Cr (film, at 350 nm, electrodeposited, 100 um thick) by measurement -> reflectance 71 %
PbSe (at 650 nm, clausthalite, natural mineral, may contain some S) by measurement -> reflectance 47.1 %
FeS2 (Pa-3, pyrite, polished surface) by measurement -> reflectance 54.5 %
CuS (P63/mmc, at 600 nm, covellite, unpolarised, mean over many grain orientations, natural mineral) by measurement -> reflectance 9.5 %
Hg3S2Cl2 (I213, at 589 nm, corderoite) by measurement -> reflectance 15.1 %
Ni (at 476.8 nm) by measurement -> reflectance 55.7 %
W (at 750 nm) by measurement -> reflectance 52 %
Al (at 250 nm, fcc, 99.5% purity) by measurement -> reflectance 87 %
Ni (at 187.8 nm) by measurement -> reflectance 32.5 %
Ni18Bi3AsS16 (at 589 nm, arsenohauchecornite, tetragonal, R2, higher of two polarised values) by measurement -> reflectance 49.2 %
AuAgTe4 (P2/c, at 400 nm, sylvanite, R1, lower-reflectance polarisation, polished section) by measurement -> reflectance 38.6 %
Si (at 250 nm, crystalline, typical value, 298 K) by measurement -> reflectance 61 %
Ni (at 300 nm, polished) by measurement -> reflectance 41.3 %
PbCuAsS3 (at 584 nm, seligmannite, natural mineral, As partly replaced by Sb, least principal value) by measurement -> reflectance 30.4 %
HgS (at 420 nm, cinnabar, minimum) by measurement -> reflectance 34 %
CuAs2 (P21/c, at 400 nm, paxite, R1, polished section) by measurement -> reflectance 46.4 %
Pt (at 700 nm, mainly polished surfaces, 298 K) by measurement -> reflectance 69 %
FeS2 (Pa-3, pyrite, red light) by measurement -> reflectance 52.5 %
MnO(OH) (at 546 nm, manganite, in air, R1 (minimum, polarised)) by measurement -> reflectance 14.1 %
Ge (at 500 nm, crystalline, typical value, 298 K) by measurement -> reflectance 49 %
Fe2O3 (maghemite, rounded value) by measurement -> reflectance 26 %
Cr (at 2000 nm, mainly polished surfaces, 298 K) by measurement -> reflectance 62.5 %
Bi (at 3000 nm, cast) by measurement -> reflectance 71.7 %
Ag3SbS3 (R3c, at 400 nm, pyrargyrite, R1, lower of two polarised reflectances) by measurement -> reflectance 35 %
TiO2 (I41/amd, anatase, visible light) by measurement -> reflectance 19 %
Ag2Se (P212121, at 400 nm, naumannite, R1, minimum for anisotropic section) by measurement -> reflectance 36.3 %
CuNi2S4 (Fd-3m, at 546 nm, fletcherite) by measurement -> reflectance 43.4 %
Pb4(CO3)Cl6(H2O) (at 546 nm, barstowite, polished section, lower of two anisotropic values) by measurement -> reflectance 12.9 %
UO2 (at 458 nm, 3000 K) by measurement -> reflectance 17.1 %
Zn (at 2000 nm) by measurement -> reflectance 92 %
FeS2 (Pa-3, at 496 nm, pyrite type) by measurement -> reflectance 52 %
W (at 400 nm) by measurement -> reflectance 47 %